Measured properties

As measured, B2S3 (298 K) is found to have a formation enthalpy of -238.5 kJ/mol. NaAlSi2O6(H2O) (analcite, 298.15 K) was studied experimentally, and its formation enthalpy equals -3306.2 kJ/mol. As measured, HIO3 (298.15 K) is found to have a formation enthalpy of -238.6 kJ/mol. NaNCS (rhombic, 298 K) was studied experimentally, and its formation enthalpy equals -176 kJ/mol. ZrSiO4 (298 K) was studied experimentally, and its formation enthalpy equals -2023.8 kJ/mol. RbBrO3 (298.15 K) was studied experimentally, and its formation enthalpy equals -367 kJ/mol. PbSO3 (298 K) was studied experimentally, and its formation enthalpy equals -669.9 kJ/mol. As measured, FeBr2 (P-3m1, C6, 298.15 K) is found to have a formation enthalpy of -248.9 kJ/mol. Cu0.8Tl4.2Te3 (298 K) was studied experimentally, and its formation enthalpy equals -206 kJ/mol. CdGa2O4 (cubic, 298 K) was studied experimentally, and its formation enthalpy equals -1355.6 kJ/mol. As measured, Ni0.9Pt0.1 (solid solution from solid elements, 298 K) is found to have a formation enthalpy of -2.72 kJ/mol. (NH4)2SO4 (298 K) was studied experimentally, and its formation enthalpy equals -1179 kJ/mol. As measured, UO2 (cubic, 298 K) is found to have a formation enthalpy of -1083.7 kJ/mol. K2Cr2O7 (298 K) was studied experimentally, and its formation enthalpy equals -2062 kJ/mol. As measured, NaBH4 (298 K) is found to have a formation enthalpy of -188.6 kJ/mol. As measured, As2Te3 (298.15 K) is found to have a formation enthalpy of -37.656 kJ/mol.